Reported measurements

compound & method & piezoelectric coefficient e15 [C/m²] \\
\hline
LiTaO3 & experiment & 2.6 \\
AlN (P63mc, wurtzite, 298 K) & experiment & -0.48 \\